Laboratory data

[lab-measured] Ce (293 K): density = 6.8 g/cm³
[lab-measured] EuF3 (hexagonal): density = 7.1 g/cm³
[lab-measured] CaHPO4 (P-1, monetite): density = 2.9 g/cm³
[lab-measured] PbSeO4 (monoclinic): density = 6.5 g/cm³
[lab-measured] ZnAl2(AsO4)(OH)5 (gerdtremmelite, calculated from X-ray cell): density = 3.7 g/cm³
[lab-measured] KCl0.829Br0.171 (298 K): density = 2.1 g/cm³
[lab-measured] HfF4: density = 7.1 g/cm³
[lab-measured] Fe3O4 (inverse spinel, bulk value): density = 5.2 g/cm³
[lab-measured] BeSO4(H2O)4: density = 1.7 g/cm³
[lab-measured] ZnMn2O4 (I41/amd, hetaerolite): density = 5.2 g/cm³
[lab-measured] Sn2P2O7 (powder, described as amorphous powder): density = 4 g/cm³
[lab-measured] RbBr (Tl-doped phosphor): density = 3.4 g/cm³
[lab-measured] Pu2O3 (β, theoretical (X-ray) density): density = 11 g/cm³
[lab-measured] Sm3S2Cl(SiS4) (orthorhombic, calculated from X-ray cell): density = 4.6 g/cm³
[lab-measured] Mg2SiO4 (β, 298 K): density = 3.5 g/cm³
[lab-measured] Nb: density = 8.6 g/cm³